CuSeO4(H2O)1 (at 589 nm, greatest principal value) was studied experimentally, and its refractive index equals 1.752.

KAuClBr3 (at 589 nm, greatest principal value) was studied experimentally, and its refractive index equals 2.15.